LiTbF4 (along c) | lab-measured | saturation moment per atom 1.5 μB
Co (hcp, along magnetic easy direction, along c) | lab-measured | saturation moment per atom 1.7 μB
Fe4N (Pm-3m, γ′, antiperovskite, 0 K) | lab-measured | saturation moment per atom 1.8 μB
MnBi (low-temperature phase (LTP), low temperature, approximate) | lab-measured | saturation moment per atom 1.9 μB
Co (0 K) | lab-measured | saturation moment per atom 1.7 μB
Li0.5Fe0.5Cr2O4 | lab-measured | saturation moment per atom 0.014 μB
Fe0.894V0.106 (extrapolated to 0 K) | lab-measured | saturation moment per atom 1.9 μB
Y3Fe27.4V1.6 (C2/m, powder, 4.2 K) | lab-measured | saturation moment per atom 1.6 μB
Ni0.7Fe2.3O4 (10 K) | lab-measured | saturation moment per atom 0.39 μB
Sm2Fe17N3 (rhombohedral) | lab-measured | saturation moment per atom 1.8 μB
Y2Fe14B (tetragonal, 300 K) | lab-measured | saturation moment per atom 1.6 μB
Co21Sn2B6 (Fm-3m, tau (Cr23C6 type), per Co atom, extrapolated to 0 K and infinite field) | lab-measured | saturation moment per atom 0.51 μB
ErAl1.9Ni0.1 | lab-measured | saturation moment per atom 2.7 μB
BaFe12O19 (magnetoplumbite, 293 K) | lab-measured | saturation moment per atom 0.45 μB
Zn0.95V0.05O (film, PLD film on R-cut sapphire, grown at 600 C) | lab-measured | saturation moment per atom 0.013 μB
Ni (Fm-3m, film, fcc, strained 50 Å layer between Cu layers on Si(001), 298 K) | lab-measured | saturation moment per atom 0.53 μB
DyFe11Ti (I4/mmm, ThMn12 type, 293 K) | lab-measured | saturation moment per atom 0.87 μB
PrCo2B2 | lab-measured | saturation moment per atom 0.33 μB
Co64V15Si7Al14 (martensite, spontaneous magnetization, 6 K) | lab-measured | saturation moment per atom 0.26 μB
Mg1.1Fe1.8Ti0.1O4 (Fd-3m, polycrystal, spinel, slowly cooled) | lab-measured | saturation moment per atom 0.16 μB
Y3Fe27.4V1.6 (4.2 K) | lab-measured | saturation moment per atom 1.6 μB
Co2TiSi (at 4.2 or 5 K) | lab-measured | saturation moment per atom 0.49 μB
Zn0.1Ge0.9Ni1.8Fe0.2O4 (spinel, 29 K) | lab-measured | saturation moment per atom 0.056 μB
Co (0 K) | lab-measured | saturation moment per atom 1.7 μB
Mn2Sb (tetragonal) | lab-measured | saturation moment per atom 0.63 μB
Pt0.799Co0.201 | lab-measured | saturation moment per atom 0.59 μB
CoMnP (approximate) | lab-measured | saturation moment per atom 1 μB
Mn5Ge3C0.6 (film, 15 nm epitaxial film on Ge(111)) | lab-measured | saturation moment per atom 1.1 μB
Co (film, 10 monolayers on Cu(100), Cu coated) | lab-measured | saturation moment per atom 1.8 μB
Cr0.1Ni0.7Fe2.2O4 (from saturation magnetisation at 10 K, 10 K) | lab-measured | saturation moment per atom 0.36 μB
TbFeSi (P4/nmm, PbFCl type) | lab-measured | saturation moment per atom 1.4 μB
ErAl1.84Ni0.16 | lab-measured | saturation moment per atom 2.7 μB